Q: What Néel temperature has been measured for AmO2 (polycrystal, fcc, susceptibility transition; no ordering seen by neutron diffraction or Mössbauer)?
A: 8.5 K.

Task: give the experimental result for CeCu2Si2 (non-superconducting crystal from stoichiometric melt, broadened transition).
Answer: Néel temperature 3.5 K

Q: What Néel temperature has been measured for K2NiF4 (K2NiF4 type)?
A: 97 K.

Q: What Néel temperature has been measured for Ca0.85Sr0.15CuO2 (powder, tetragonal)?
A: 537 K.